Measured properties

[lab-measured] Sb2S3 (stibnite, at 1 kHz, in the basal plane, 298 K): static permittivity = 15
[lab-measured] K0.5Na0.5NbO3 (ceramic, orthorhombic, approximate, spark plasma sintered, submicron grains): static permittivity = 700
[lab-measured] SrSO4 (celestite, radio frequencies, natural mineral, along c): static permittivity = 8.26
[lab-measured] Pb0.94Sr0.06Ti0.47Zr0.53O3 (ceramic, poled, constant strain (clamped), along c): static permittivity = 635
[lab-measured] RbBr: static permittivity = 5
[lab-measured] BeO (at 100 kHz, 293 K): static permittivity = 6.3
[lab-measured] CaMoO4 (ceramic, microwave frequency): static permittivity = 10.8
[lab-measured] H2O (polycrystal, ice, low-frequency limit, from Curie-Weiss fit, 233 K): static permittivity = 115
[lab-measured] CdS (P63mc, wurtzite, in the basal plane, 298 K): static permittivity = 8.8
[lab-measured] PbTi0.25Mn0.25Ta0.5O3 (approximate, practically constant over range, 4 to 200 K): static permittivity = 90
[lab-measured] Al2O3 (ceramic, dense alumina, >99% Al2O3, at 48-62 Hz): static permittivity = 9
[lab-measured] Ba3.9Nd9.4Ti18O54 (ceramic, at microwave frequency, conventionally sintered): static permittivity = 73
[lab-measured] BaZnF4 (MHz region, along a): static permittivity = 11
[lab-measured] Pb0.875Sr0.125(Zr0.53Ti0.47)O3 (ceramic, eps33 at constant stress, poled ceramic, 298 K): static permittivity = 1237
[lab-measured] CdS (300 K): static permittivity = 8.7
[lab-measured] LiNbO3 (constant stress (free), along a): static permittivity = 83.3
[lab-measured] Al2O3 (R-3c, ceramic, α, 99.9% pure, 3.96 g/cm3, at 1 kHz, 298 K): static permittivity = 9.9
[lab-measured] SiO2 (amorphous, fused silica, at 1 MHz, 298 K): static permittivity = 3.9
[lab-measured] C (Fd-3m, diamond, natural, type II): static permittivity = 5.7
[lab-measured] CaCO3 (R-3c, calcite, at 400 MHz, along c): static permittivity = 8
[lab-measured] Ba2Ti9O20 (ceramic, at 4 GHz): static permittivity = 39
[lab-measured] FeCO3 (siderite, in the basal plane): static permittivity = 7.9
[lab-measured] SiO2 (amorphous, fused quartz, microwave): static permittivity = 3.8
[lab-measured] Si (298 K): static permittivity = 12